Reported measurements

CdTe (F-43m, zincblende, donor, Cd site, 1s ground state, for Al) | experimental | defect level below the conduction band 14 meV
SiC (P63mc, 6H, donor, cubic site, for P) | experimental | defect level below the conduction band 110 meV